Y2Ru2O7 (pyrochlore, relative to metallic ruthenium, for Ru) | experimental | isomer shift -0.23 mm/s
Fe9S11 (smythite, relative to metallic Fe, 22.4 T sextet, for Fe, 298 K) | experimental | isomer shift 0.58 mm/s
GdCl3 (158Gd 79.5 keV line, against Gd metal, for Gd, 25 K) | experimental | isomer shift 0.047 mm/s
LiFePO4 (triphylite, Fe2+ at Fe site, natural sample with 47% area, relative to room-temperature alpha-Fe, for Fe) | experimental | isomer shift 1.24 mm/s
Y2Fe14B (4c site, vs alpha-Fe, for Fe, 298 K) | experimental | isomer shift -0.04 mm/s
Fe2O3 (γ, against Cr; B site, for Fe, 300 K) | experimental | isomer shift 0.55 mm/s
MgFeSiO4 (Pnma, powder, olivine, Fe2+ at M1, against alpha-Fe at room temperature, annealed at 800 C, for Fe, 573 K) | experimental | isomer shift 0.94 mm/s
SnCl2 (against alpha-Sn, for Sn, 80 K) | experimental | isomer shift 2.07 mm/s
FeOOH (Pnma, goethite, against metallic Fe, very high crystallinity, for Fe, 4 K) | experimental | isomer shift 0.49 mm/s
FeOCl (against metallic iron at 296 K, for Fe, 300 K) | experimental | isomer shift 0.358 mm/s
Fe9O3(Si6O17)(OH)5 (P21/c, deerite, vs alpha-Fe; Fe3+ doublet; natural sample, minor Mg, Al, for Fe, 335 K) | experimental | isomer shift 0.56 mm/s
FeS2 (Pa-3, pyrite, against 310 stainless steel, for Fe, 298 K) | experimental | isomer shift 0.48 mm/s
Al65Cu20Fe15 (amorphous, film, relative to alpha-Fe at room temperature, effective value, for Fe, 298 K) | experimental | isomer shift 0.26 mm/s
CuFeS2 (I-42d, chalcopyrite, relative to metallic iron, for Fe, 298 K) | experimental | isomer shift 0.26 mm/s
K2IrCl6 (relative to Ir metal, for Ir, 1.5 K) | experimental | isomer shift -0.95 mm/s
TeCl4 (against I/Cu source, for Te) | experimental | isomer shift 1.1 mm/s
NaVTeO5 (against Cu-matrix source at 80 K, for Te, 80 K) | experimental | isomer shift 0.63 mm/s
Co2SnV (relative to BaSnO3 source at 4.2 K, for Sn, 4.2 K) | experimental | isomer shift 1.42 mm/s
EuB6 (relative to EuF3/SmF3, for Eu, 4.2 K) | experimental | isomer shift -12.7 mm/s
YbCl3(H2O)6 (172Yb 78.70 keV, against 172Lu in Lu metal source at 4.2 K, for Yb, 4.2 K) | experimental | isomer shift 0.22 mm/s
Fe2(SO4)3 (powder, rhombohedral, against metallic iron, for Fe, 298 K) | experimental | isomer shift 0.5 mm/s
FeAl (Pm-3m, B2, mean, relative to alpha-Fe, ordered alloy, for Fe) | experimental | isomer shift 0.28 mm/s
La0.3Sr0.7FeO3 (perovskite, relative to Fe foil, high-spin Fe3+ site, for Fe, 4.2 K) | experimental | isomer shift 0.36 mm/s
K2TeO4 (relative to I-125 in Cu source, for Te) | experimental | isomer shift -0.98 mm/s